What is the forbidden gap of Os4Al13? It has none, as it is a metal.

Mo3Os is a metallic conductor, and has no forbidden gap.